Measured properties

## ZrW2O8 (cubic, from lattice parameter, 400 K)
Experimental results
volume thermal expansion coefficient: -27.67 10⁻⁶/K

## H2O (ice, at about 0.9 of the melting temperature)
Experimental results
volume thermal expansion coefficient: 159 10⁻⁶/K

## U (α, 298 to 898 K)
Experimental results
volume thermal expansion coefficient: 59.3 10⁻⁶/K

## Sb (273 to 373 K)
Experimental results
volume thermal expansion coefficient: 31.67 10⁻⁶/K

## Pb (fcc)
Experimental results
volume thermal expansion coefficient: 86.4 10⁻⁶/K

## Pb (80 K)
Experimental results
volume thermal expansion coefficient: 72.2 10⁻⁶/K

## KBr (225 K)
Experimental results
volume thermal expansion coefficient: 108.9 10⁻⁶/K

## TiO2 (Pbca, brookite, natural sample, 298 to 898 K)
Experimental results
volume thermal expansion coefficient: 24.6 10⁻⁶/K

## CaO (1200 K)
Experimental results
volume thermal expansion coefficient: 42.6 10⁻⁶/K

## Os (three times linear coefficient)
Experimental results
volume thermal expansion coefficient: 14 10⁻⁶/K

## Ag (273 to 373 K)
Experimental results
volume thermal expansion coefficient: 58.3 10⁻⁶/K

## Cu (293 K)
Experimental results
volume thermal expansion coefficient: 49.2 10⁻⁶/K

## Ag (240 K)
Experimental results
volume thermal expansion coefficient: 55.3 10⁻⁶/K

## Mg2SiO4 (Pnma, forsterite)
Experimental results
volume thermal expansion coefficient: 33.8 10⁻⁶/K

## KI (194 to 273 K)
Experimental results
volume thermal expansion coefficient: 125 10⁻⁶/K

## CaMg(CO3)2 (dolomite, 298 K)
Experimental results
volume thermal expansion coefficient: 32.8 10⁻⁶/K